Reported measurements

Researchers measured Al (crystalline state) and found that its Debye temperature is 426 K.